Measured properties

composition, source, bond length [Å]
"Fe3C (cementite, prismatic coordination, for Fe-Fe)", experimental, 2.6
"BaSi2 (Pnma, orthorhombic, for Ba-Si)", experimental, 3.39
"CuMgAl2 (δ-CuMgAl2 (oC16), for Cu-Al)", experimental, 2.515
"CaNH (rocksalt-based, for Ca-N)", experimental, 2.58
"Co3(AsO4)2 (P21/c, As(1)-O(12), for As-O)", experimental, 1.722
"BeO (P63mc, wurtzite, for Be-O)", experimental, 1.645
"Cu0.85V2O5 (Cm, ε, monoclinic, shortest bond at V2 site, for V-O)", experimental, 1.6
"CoAs (Pnma, MnP type, for Co-As)", experimental, 2.42
"NiCl2(H2O)2 (C2/m, shorter of two Ni-Cl distances, for Ni-Cl)", experimental, 2.387
"Ir (Fm-3m, fcc, for Ir-Ir, 293 K)", experimental, 2.7147
"Rb2Pt(CN)4(H2O)1.5 (Pt-Pt spacing along chain, for Pt-Pt)", experimental, 3.421
"Pb2(UO2)3(PO4)2(OH)4(H2O)3 (dumontite, uranyl bond, same at both U sites, for U-O)", experimental, 1.76
"Ag3AuTe2 (I4132, petzite, for Ag-Te)", experimental, 2.9
"LiAg (Pm-3m, CsCl type, for Li-Ag)", experimental, 2.75
"K3Cr(O2)4 (within peroxide group, refinement R = 8.5%, for O-O)", experimental, 1.472
"Sb2Te3 (R-3m, tetradymite type, Sb to outer-layer Te1, for Sb-Te)", experimental, 3.03